[experimental] Ca (Fm-3m, ccp, 298 K): unit cell = a = 5.589 Å
[experimental] EuNiGe (P21/b setting, unique axis c): unit cell = a = 6.996 Å, b = 7.581 Å, c = 6.187 Å
[experimental] SiO2 (low-cristobalite): unit cell = a = 4.979 Å, c = 6.95 Å
[experimental] Na3GeS3(OH)(H2O)8 (monoclinic): unit cell = a = 31.794 Å, b = 6.678 Å, c = 14.721 Å
[experimental] GeSe0.65Te0.35 (cubic, 794 K): unit cell = a = 5.823 Å
[experimental] CaMg(AsO4)(OH) (adelite): unit cell = a = 7.49 Å, b = 8.96 Å, c = 5.89 Å
[experimental] MnN: unit cell = a = 4.256 Å
[experimental] Zn2VO4 (Fd-3m, spinel): unit cell = a = 8.384 Å
[experimental] GdRh3 (P63/mmc, CeNi3 type, high-temperature form): unit cell = a = 5.235 Å, c = 17.4 Å
[experimental] Sr0.8Pb0.2RuO3 (orthorhombic perovskite, quenched from high pressure): unit cell = a = 5.537 Å, b = 5.579 Å, c = 7.851 Å
[experimental] Sc2GeO5 (Q3 type, monoclinic, B2/b setting, unique axis c): unit cell = a = 10.927 Å, b = 10.656 Å, c = 10.486 Å
[experimental] Cu2S (P63/mmc, high-temperature hexagonal chalcocite, 598 K): unit cell = a = 3.985 Å, c = 6.806 Å
[experimental] Mn (γ (A6)): unit cell = a = 3.782 Å, c = 3.54 Å
[experimental] Nd0.55Y0.45MnO3 (powder, orthorhombic perovskite, Pbnm, 300 K): unit cell = a = 5.343 Å, b = 5.862 Å, c = 7.453 Å
[experimental] Ca0.07Ho1.86O2.86 (B-type rare-earth oxide): unit cell = a = 13.901 Å, b = 3.502 Å, c = 8.606 Å
[experimental] CsNd(PO3)4 (monoclinic): unit cell = a = 7.145 Å
[experimental] (La0.85Sr0.15)2CuO4 (I4/mmm, K2NiF4 type, tetragonal): unit cell = a = 3.766 Å, c = 13.259 Å
[experimental] LiAg (Pm-3m, CsCl type (B2), at 49.88 at.% Li): unit cell = a = 3.169 Å
[experimental] Sr10(AsO4)6CO3 (monoclinic A-type carbonate apatite, gamma 119.533 deg): unit cell = a = 10.135 Å, b = 20.299 Å, c = 7.358 Å
[experimental] Cu3Sn (P63/mmc, ε, A3, approximate composition): unit cell = a = 2.76 Å, c = 4.32 Å
[experimental] HfHo2S5 (orthorhombic): unit cell = a = 11.415 Å, b = 7.204 Å, c = 7.777 Å
[experimental] Ca4Si3O9(OH)2 (foshagite, MDO1 polytype, A-1 setting, alpha = gamma = 90 deg): unit cell = a = 10.32 Å, b = 7.36 Å, c = 14.07 Å
[experimental] CaPdBN (tetragonal): unit cell = a = 3.774 Å, c = 7.609 Å
[experimental] AlO(OH) (boehmite, Amam setting): unit cell = c = 2.85 Å
[experimental] Ag7PbP3S12 (monoclinic, 298 K): unit cell = a = 10.74 Å, b = 9.899 Å, c = 21.078 Å
[experimental] Zn7(OH)3(VO4)3SO4 (P63mc): unit cell = a = 12.813 Å, c = 5.143 Å
[experimental] Ca2Al2Si3O10(OH)2 (prehnite): unit cell = a = 4.63 Å, b = 5.49 Å, c = 18.48 Å
[experimental] Li2S (cF12): unit cell = a = 5.72 Å
[experimental] Cd(OH)2 (hexagonal): unit cell = a = 3.487 Å, c = 4.679 Å
[experimental] Cu3SiMg2 (P63/mmc, C14): unit cell = a = 5.004 Å, c = 7.872 Å
[experimental] PaO2 (face-centred cubic): unit cell = a = 5.509 Å
[experimental] MgAl2(PO4)2(OH)2 (lazulite): unit cell = b = 7.26 Å